Ta (above 273 K, for H) by measurement -> activation energy of diffusion 14 kJ/mol
Ni (for Ni) by measurement -> activation energy of diffusion 284 kJ/mol
U (α, for H, 663 to 903 K) by measurement -> activation energy of diffusion 46 kJ/mol
Fe0.979V0.021 (polycrystal, for Hf, 1273 to 1673 K) by measurement -> activation energy of diffusion 290 kJ/mol